compound	refractive index (lab-measured)
Be3Al2Si6O18 (at 589 nm, beryl, natural emerald, trace Cr, Burbar Colombia, along c)	1.569
Ca2Al2SiO7 (P-421m, at 589 nm, gehlenite, greatest principal value)	1.669
BaSO4 (at 589 nm, barite)	1.65
KAlSi2O6 (at 589 nm, leucite)	1.5085